Values from experiment

Ga2O3 (AlN by plasma-enhanced ALD, with AlN, AlN's edge is higher) was studied experimentally, and its size of the conduction band offset equals 1.39 eV.
As measured, Si (barrier for electrons from Si conduction band into amorphous SiO2 gate oxide, with SiO2, SiO2's edge is higher) is found to have a size of the conduction band offset of 3.1 eV.
As measured, InAs (with GaSb) is found to have a size of the conduction band offset of 0.88 eV.
As measured, Ga0.5In0.5P (with GaAs) is found to have a size of the conduction band offset of 0.03 eV.
As measured, GaAs (with Al0.45Ga0.55As, Al0.45Ga0.55As's edge is higher) is found to have a size of the conduction band offset of 0.35 eV.
ZnO (film, derived from measured valence band offset and bandgap difference, with ZnS, ZnS's edge is higher) was studied experimentally, and its size of the conduction band offset equals 2.15 eV.
As measured, La2Hf2O7 (film, with Si) is found to have a size of the conduction band offset of 2.1 eV.
As measured, GaN (with HfO2) is found to have a size of the conduction band offset of 0.5 eV.
Si (amorphous, film, hydrogenated n-type a-Si:H on p-type crystalline Si, with Si) was studied experimentally, and its size of the conduction band offset equals 0.15 eV.
MgO (film, MBE film, with GaN, MgO's edge is higher) was studied experimentally, and its size of the conduction band offset equals 3.2 eV.
As measured, GaSb (with InAs, GaSb's edge is higher, 300 K) is found to have a size of the conduction band offset of 0.88 eV.
As measured, InP (with In0.53Ga0.47As, InP's edge is higher) is found to have a size of the conduction band offset of 0.24 eV.
SrTiO3 (film, MBE oxide, with GaAs) was studied experimentally, and its size of the conduction band offset equals 0.6 eV.
As measured, SrTiO3 (film, epitaxial SrTiO3 on n-type Si(001), from valence offset and band gaps 1.1 and 3.3 eV, with Si) is found to have a size of the conduction band offset of 0.2 eV.
SiO2 (plasma oxidation of Si, with GaN, SiO2's edge is higher) was studied experimentally, and its size of the conduction band offset equals 3.6 eV.
As measured, Al0.48In0.52As (with In0.53Ga0.47As, Al0.48In0.52As's edge is higher) is found to have a size of the conduction band offset of 0.5 eV.
As measured, GaAs ((110) face, amorphous Si on GaAs(110), with Si, GaAs's edge is higher) is found to have a size of the conduction band offset of 0.19 eV.
HfO2 (assuming a band gap of 5.8 eV, with Si, HfO2's edge is higher) was studied experimentally, and its size of the conduction band offset equals 1.3 eV.
As measured, Al0.48In0.52As (with Ga0.47In0.53As, Al0.48In0.52As's edge is higher) is found to have a size of the conduction band offset of 0.51 eV.